Measured properties

composition, source, reflectance [%]
"VS4 (C2/c, at 400 nm, patronite, R1, minimum of anisotropic section)", experimental, 20
Ta (at 308 nm), experimental, 40
"CaCO3 (at 83000 nm, calcite, residual-ray band)", experimental, 32
"Cd (at 589 nm, derived from measured n and k)", experimental, 84
"TiO2 (P42/mnm, at 600 nm, rutile, maximum)", experimental, 23
"Ag4SeS (at 700 nm, aguilarite, natural mineral)", experimental, 29
"TiO2 (P42/mnm, at 420 nm, rutile, minimum)", experimental, 23
"Ge (at 619.9 nm, derived from measured dielectric function)", experimental, 50